Laboratory data

Experiments find that Ag (at 1000 nm, polished surface) has a reflectance of 97 %. Experiment gives Bi4TeS2 (R-3m, at 700 nm, joséite, R1, lower of two polarisations, natural mineral) a reflectance of 55.9 %. Experiment gives Al (film, at 1500 nm, fresh evaporated opaque film) a reflectance of 96.8 %. Experiment gives Cu7Hg6 (at 640 nm, kolymite) a reflectance of 75.3 %.